Values from experiment

According to lab measurements, Ca has an elastic constant C44 of 14 GPa.
According to lab measurements, KNbO3 (orthorhombic) has an elastic constant C44 of 74.3 GPa.
According to lab measurements, CaF2 (Fm-3m, fluorspar, 298 K) has an elastic constant C44 of 36.1 GPa.
In the laboratory, Ni (298 K) shows an elastic constant C44 of 123.5 GPa.
In the laboratory, InSb (298 K) shows an elastic constant C44 of 30.7 GPa.
According to lab measurements, PbS (Fm-3m, galena, 298 K) has an elastic constant C44 of 23 GPa.
According to lab measurements, BaF2 (Fm-3m, fluorite, adiabatic, 295 K) has an elastic constant C44 of 24.95 GPa.
According to lab measurements, Ni (adiabatic, 298 K) has an elastic constant C44 of 124 GPa.